Values from experiment

By experiment, one obtains for Si (for Ta) a defect level below the conduction band of 0.472 eV.

Measurements on ZnO (donor, first ionization, for Zn interstitial) yield a defect level below the conduction band of 0.04 eV.

By experiment, one obtains for GaAs (simple donor, ionization energy, for Ge) a defect level below the conduction band of 0.006 eV.

Measurements on GaAs (F-43m, zincblende, double donor, (0/+) transition, for As antisite-related EL2) yield a defect level below the conduction band of 0.76 eV.

Measurements on Si (acceptor, irradiated bulk Si, for divacancy) yield a defect level below the conduction band of 0.23 eV.

Measurements on Si (for Sc) yield a defect level below the conduction band of 0.55 eV.

By experiment, one obtains for GaAs (electron trap, thermal activation energy, for EL2 defect) a defect level below the conduction band of 0.82 eV.

Measurements on Si (donor level of interstitial boron, negative-U, for B interstitial) yield a defect level below the conduction band of 0.12 eV.

By experiment, one obtains for Ge (double donor, 0/+ transition, substitutional, for Te) a defect level below the conduction band of 0.1 eV.

By experiment, one obtains for Si (quenched, float zone, for Au) a defect level below the conduction band of 0.53 eV.

By experiment, one obtains for GaN (film, Mn to conduction band transition, Mn-alloyed film, for Mn) a defect level below the conduction band of 1.9 eV.

Measurements on Si (acceptor, interstitial, for Nb) yield a defect level below the conduction band of 0.28 eV.

By experiment, one obtains for C (Fd-3m, diamond, donor, aggregated nitrogen, type IaA, for N aggregate) a defect level below the conduction band of 4 eV.

Measurements on ZnO (donor, for Ga) yield a defect level below the conduction band of 0.06 eV.

Measurements on AlN (film, donor, triply charged state V_N3+, Mg-doped epilayer, approximate, for N vacancy, 300 K) yield a defect level below the conduction band of 0.86 eV.

Measurements on GaAs (second acceptor, substitutional, listed for 0 K, for Ni, 0 K) yield a defect level below the conduction band of 0.4 eV.

By experiment, one obtains for GaAs (acceptor, Si on Ga site paired with interstitial O, approximate, for Si-O complex) a defect level below the conduction band of 0.4 eV.

Measurements on Si (for Nd) yield a defect level below the conduction band of 0.33 eV.

Measurements on SiC (P63mc, 4H, +/0 transition, optical threshold, tentative assignment, high-purity semi-insulating, for C vacancy) yield a defect level below the conduction band of 1.7 eV.

Measurements on ZnSe (cubic, Fe2+ d level, substitutional on cation site, for Fe) yield a defect level below the conduction band of 1.6 eV.

By experiment, one obtains for ZnS (cubic, for S vacancy) a defect level below the conduction band of 0.17 eV.

By experiment, one obtains for Si (donor, for Mn4 interstitial cluster) a defect level below the conduction band of 0.28 eV.

Measurements on Si (acceptor, electron-irradiated crucible-free zone-melted crystal, approximate value, for vacancy-impurity complex (impurity nuclear spin 1/2)) yield a defect level below the conduction band of 0.43 eV.

By experiment, one obtains for Ge (ion or proton implanted, tentative assignment, for divacancy) a defect level below the conduction band of 0.29 eV.